Values from experiment

Th2Fe7 (P63/mmc, Ce2Ni7 type) | measured | Curie temperature 570 K
TbOs2 | measured | Curie temperature 34 K
Fe76Pd4B20 (amorphous) | measured | Curie temperature 753 K
Ho2Fe17C2.5 (R-3m, Th2Zn17 type) | measured | Curie temperature 675 K
EuO (Fm-3m, B1 (NaCl)) | measured | Curie temperature 69.3 K
K2CuF4 | measured | Curie temperature 6 K
Fe0.5Ni0.5 (γ (disordered fcc)) | measured | Curie temperature 790 K
TbCuAl (Fe2P type) | measured | Curie temperature 52 K
CeFe10.8Ti1.2 (I4/mmm, ThMn12 type) | measured | Curie temperature 495 K
NdGdFe16CoN2.8 (R-3m, powder, Th2Zn17 type) | measured | Curie temperature 803 K
Ni3La2(NO3)12(H2O)24 | measured | Curie temperature 0.393 K
(NH4)2CuCl4(H2O)2 | measured | Curie temperature 0.701 K
MnFe2O4 (inverse spinel) | measured | Curie temperature 573 K
Cr0.98V0.02O2 | measured | Curie temperature 385.5 K
HoCo12B6 (R-3m) | measured | Curie temperature 146 K
Sm0.9Pr0.1Fe1.6Mn0.4 | measured | Curie temperature 536 K
CuFe2O4 (spinel, ferrimagnetic ordering temperature) | measured | Curie temperature 728 K
Fe2MnSi (L21) | measured | Curie temperature 214 K
RuMnGa | measured | Curie temperature 220 K
La0.7Sr0.3Mn0.8Cr0.2O3 (polycrystal, perovskite) | measured | Curie temperature 286 K
Ni53Mn25Al22 | measured | Curie temperature 310 K
CoFeNiCr0.2Si0.2 (Fm-3m, fcc, approximate; same for as-cast, hot-rolled and annealed) | measured | Curie temperature 705 K
GdCo5 (crystalline compound) | measured | Curie temperature 1008 K
Au80V13Fe7 | measured | Curie temperature 67 K
Er0.088Ho0.912Rh4B4 (polycrystal) | measured | Curie temperature 6.2 K
Au2MnAl (Heusler) | measured | Curie temperature 258 K
MnCr2S4 | measured | Curie temperature 66 K
La2CoMnO6 (double perovskite) | measured | Curie temperature 220 K
Fe80P13C7 (amorphous) | measured | Curie temperature 579 K
MnSi (P213, B20, bulk, helical magnetic order, approximate) | measured | Curie temperature 29.5 K
Zn0.8Mn0.2SnAs2 | measured | Curie temperature 329 K
U2N3 (β) | measured | Curie temperature 186 K